Experimental results

Experiment gives Fe (298 K) an elastic constant C11 of 237 GPa. Experiments find that SiO2 (amorphous, fused silica, adiabatic, 298 K) has an elastic constant C11 of 78 GPa. Experiments find that Rb (78 K) has an elastic constant C11 of 3.2 GPa. Experiment gives LiH (natural Li isotopes, adiabatic, 298 K) an elastic constant C11 of 66 GPa. Experiments find that PbF2 (300 K) has an elastic constant C11 of 89 GPa. Experiment gives Pt (cubic, 298 K) an elastic constant C11 of 347 GPa. Experiment gives Nb0.248Mo0.752 (Im-3m, bcc, 300 K) an elastic constant C11 of 422 GPa. Experiments find that GaAs (293 K) has an elastic constant C11 of 119 GPa. Experiments find that Au (cubic, 296.5 K) has an elastic constant C11 of 192 GPa. Experiments find that BaF2 (Fm-3m, frankdicksonite, 298 K) has an elastic constant C11 of 91 GPa. Experiment gives Cu2O (cuprite, 293 K) an elastic constant C11 of 126 GPa. Experiment gives ZnO (P63mc, wurtzite) an elastic constant C11 of 194 GPa. Experiment gives CO (α, 61 K) an elastic constant C11 of 2.4 GPa. Experiments find that KMg3AlSi3O10(OH)2 (phlogopite, natural crystal, monoclinic treated as hexagonal, 298 K) has an elastic constant C11 of 178 GPa. Experiment gives FeSiO3 (ferrosilite (orthorhombic pyroxene), 298 K) an elastic constant C11 of 198 GPa. Experiment gives Th (Fm-3m, fcc, 298 K) an elastic constant C11 of 76 GPa. Experiments find that KCl (Fm-3m, rock-salt, 293 K) has an elastic constant C11 of 40 GPa. Experiment gives Ge (298 K) an elastic constant C11 of 129 GPa. Experiments find that KH2AsO4 (I-42d, tetragonal, 293 K) has an elastic constant C11 of 65 GPa. Experiment gives C (cubic) an elastic constant C11 of 1080 GPa. Experiment gives HgTe (290 K) an elastic constant C11 of 55 GPa. Experiment gives RbCl (259 K) an elastic constant C11 of 37 GPa. Experiment gives Hf (P63/mmc, hcp, contains 4.1 mass% Zr, 173 K) an elastic constant C11 of 186 GPa. Experiment gives Fe0.951Si0.049 (cubic, adiabatic, 298 K) an elastic constant C11 of 220 GPa.